C (pyrolytic graphite) | measured | density 2210 kg/m³
CaMg(CO3)2 (R-3, dolomite, 300 K) | measured | density 2860 kg/m³